CoO (below Neel temperature, 110 K) | experimental | elastic constant C11 307 GPa
Mo (Im-3m, bcc, adiabatic, 300 K) | experimental | elastic constant C11 463 GPa
Na (Im-3m, bcc, 299 K) | experimental | elastic constant C11 7.69 GPa
Pd (cubic) | experimental | elastic constant C11 227.1 GPa